Laboratory data

SrFe12O19 (hexaferrite) | experimental | Curie temperature 746 K